Ho by measurement -> melting point 1740 K
KHF2 (cubic) by measurement -> melting point 512 K
Hf by measurement -> melting point 2480 K
Ge3H8 by measurement -> melting point 168 K
Se by measurement -> melting point 500 K
Kr (solid, triple point, IPTS-68 scale) by measurement -> melting point 116 K
Si (Fd-3m, diamond) by measurement -> melting point 1700 K
Rb4Th(MoO4)4 by measurement -> melting point 988 K
Y2O3 (Ia-3, cubic) by measurement -> melting point 2710 K
CaMgSi2O6 (diopside, liquidus temperature) by measurement -> melting point 1660 K
Fe0.947O (wüstite) by measurement -> melting point 1650 K
Ga2Te3 (F-43m, α, cubic) by measurement -> melting point 1060 K